Laboratory data

Experiments find that PaO (cubic, surface film on Pa metal) has a unit cell of a = 4.961 Å.